Experimental results

In the laboratory, CuCr2Te4 (approximate value) shows a saturation moment per atom of 0.71 μB.